Measured properties

Q: What Grüneisen parameter has been measured for NaI (Fm-3m, rock salt, thermodynamic, 300 K)?
A: 1.744.

Task: give the experimental result for ThO2 (polycrystal).
Answer: Grüneisen parameter 1.78